Experimental results

- Al2O3 (R-3c, corundum, at optical frequencies, in the basal plane): electronic permittivity (experimental) 3.14